Experiment gives CdS (hexagonal, 300 K) an electron mobility of 340 cm²/(V s). Experiments find that GaAs (dopant concentration 1e17 cm-3, drift, 300 K) has an electron mobility of 4000 cm²/(V s). Experiment gives Ga0.47In0.53As (low-field, very pure material, approximate, 300 K) an electron mobility of 12000 cm²/(V s). Experiment gives In2Se3 an electron mobility of 30 cm²/(V s). Experiments find that Cu2GeS3 (low-temperature tetragonal, 298 K) has an electron mobility of 360 cm²/(V s). Experiments find that ZnO (hydrothermal, approximate, Hall, 580 K) has an electron mobility of 40 cm²/(V s). Experiment gives CdTe (film, 1e+17 carriers per cm³, n-type, In-doped, MBE epilayer, Hall, 300 K) an electron mobility of 340 cm²/(V s). Experiment gives GaAs (ionized impurity concentration 1e16 cm-3, 400 K) an electron mobility of 4800 cm²/(V s). Experiments find that GaAs (film, 2.8e+16 carriers per cm³, n-type, Ge-doped, partly compensated, MBE at 575 C, Hall, 300 K) has an electron mobility of 4280 cm²/(V s). Experiment gives Ge (diamond, drift, 300 K) an electron mobility of 3900 cm²/(V s). Experiments find that SiC (F-43m, 3C, doping 1e16 cm-3, 298 K) has an electron mobility of 750 cm²/(V s). Experiments find that Ga2O3 (film, β, Si-doped n-type, LPCVD on 0° off-axis c-sapphire, rotational domains, Hall, 298 K) has an electron mobility of 12.26 cm²/(V s). Experiment gives SiC (3C, at doping of 1e16 cm-3, 298 K) an electron mobility of 750 cm²/(V s). Experiments find that InSb (approximate, 300 K) has an electron mobility of 78000 cm²/(V s). Experiment gives Ge (relatively pure, lattice scattering limited, 300 K) an electron mobility of 3900 cm²/(V s). Experiments find that TiO2 (rutile, approximate value, drift) has an electron mobility of 0.5 cm²/(V s).